[lab-measured] ZrC (1873 K): thermal conductivity = 40.2 W/(m K)
[lab-measured] Rb (bcc, 293 K): thermal conductivity = 58.6 W/(m K)